Reported measurements

Measurements on Mn3(PO4)2 (298 K) yield a formation enthalpy of -736 kcal/mol.

Measurements on Nd2S3 yield a formation enthalpy of -285.9 kcal/mol.

By experiment, one obtains for CaCO3 (from sum of reaction enthalpies, 298 K) a formation enthalpy of -288.4 kcal/mol.

Measurements on Cr2N (hexagonal) yield a formation enthalpy of -25.2 kcal/mol.